Measured properties

When Mn2P (hexagonal) is measured, the melting point is 1315 °C.

When Ni (Fm-3m, fcc) is measured, the melting point is 1454 °C.